{"formula": "Mo (approximate value)", "source": "experimental", "superconducting temperature [K]": 0.95}
{"formula": "PuCoGa5 (P4/mmm)", "source": "experimental", "superconducting temperature [K]": 18}
{"formula": "MoN (hexagonal)", "source": "experimental", "superconducting temperature [K]": 13}
{"formula": "HfRe2", "source": "experimental", "superconducting temperature [K]": 4.8}
{"formula": "La1.85Sr0.15CuO4 (K2NiF4 type, maximum Tc, at hole concentration 15% of Cu)", "source": "experimental", "superconducting temperature [K]": 35}
{"formula": "YbBa2Cu3O7 (nominal O7-δ, oxygen deficiency δ not stated; zero pressure)", "source": "experimental", "superconducting temperature [K]": 88}
{"formula": "YBa2Cu3O7 (film, 200 nm film on SrTiO3)", "source": "experimental", "superconducting temperature [K]": 91}
{"formula": "UPt3", "source": "experimental", "superconducting temperature [K]": 0.55}
{"formula": "PdBiTe (pyrite type)", "source": "experimental", "superconducting temperature [K]": 1.2}
{"formula": "RhZr2 (I4/mcm, C16, Al2Cu type)", "source": "experimental", "superconducting temperature [K]": 11}
{"formula": "YBa2Cu3O7 (approximate value, untwinned, slightly oxygen deficient)", "source": "experimental", "superconducting temperature [K]": 90}
{"formula": "NbNi2Sn (Heusler)", "source": "experimental", "superconducting temperature [K]": 3.4}
{"formula": "U0.98Th0.02Be13 (approximate; upper of two transitions)", "source": "experimental", "superconducting temperature [K]": 0.42}
{"formula": "HgBa2Ca2Cu3O8 (1223, after annealing, onset)", "source": "experimental", "superconducting temperature [K]": 134}
{"formula": "ErRh4B4 (tetragonal, re-entrant, ferromagnetic at lower temperature)", "source": "experimental", "superconducting temperature [K]": 8.7}
{"formula": "Ba0.6K0.4BiO3 (approximate maximum value)", "source": "experimental", "superconducting temperature [K]": 31}